| compound | melting point [K], measured |
|---|---|
| WC (hexagonal) | 2993 |
| Ho | 1744 |
| Cu0.893Ge0.107 (α(Cu) solid solution, liquidus temperature) | 1252 |
| Co2Nb (Fd-3m, C15 Laves, congruent) | 1757 |